Reported measurements

TiO2 (I41/amd, anatase) by measurement -> refractive index 2.565
B(OH)3 (at 589 nm, middle principal value) by measurement -> refractive index 1.461